{"formula": "HoIr2 (for Ir)", "source": "lab-measured", "quadrupole splitting [mm/s]": 3.56}
{"formula": "Sn (polycrystal, β, for Sn, 293 K)", "source": "lab-measured", "quadrupole splitting [mm/s]": 0.46}
{"formula": "Np (α, site I, for Np, 4.2 K)", "source": "lab-measured", "quadrupole splitting [mm/s]": 29.3}
{"formula": "KFe3AlSi3O10(OH)2 (annite, Fe2+ outer doublet, synthetic, for Fe, 295 K)", "source": "lab-measured", "quadrupole splitting [mm/s]": 2.56}
{"formula": "Mg0.9Fe0.1SiO3 (orthopyroxene, Fe2+ at octahedral M1 site, for Fe, 298 K)", "source": "lab-measured", "quadrupole splitting [mm/s]": 2.49}
{"formula": "Fe(H2O)6(ClO4)2 (for Fe, 298 K)", "source": "lab-measured", "quadrupole splitting [mm/s]": 1.4}
{"formula": "Ca0.5La0.5FeO2.701 (powder, perovskite, Fe2+, S=1, tetrahedral or pyramidal, magnetically split, negative sign, for Fe)", "source": "lab-measured", "quadrupole splitting [mm/s]": 1.43}
{"formula": "FePO4 (Pnma, η, orthorhombic Pnma, for Fe, 295 K)", "source": "lab-measured", "quadrupole splitting [mm/s]": 1.52}
{"formula": "Be3Al2Si6O18 (P6/mcc, powder, beryl (emerald), dilute Fe3+ impurity at Al site, natural Bahia emerald, for Fe, 77 K)", "source": "lab-measured", "quadrupole splitting [mm/s]": 0.6}
{"formula": "Fe2Hf (for Fe, 298 K)", "source": "lab-measured", "quadrupole splitting [mm/s]": 0.41}
{"formula": "FeOOH (lepidocrocite (γ), for Fe, 294 K)", "source": "lab-measured", "quadrupole splitting [mm/s]": 0.53}
{"formula": "Y2BaZnO5 (powder, dilute Fe dopant, signal of 51% area, for Fe)", "source": "lab-measured", "quadrupole splitting [mm/s]": 0.85}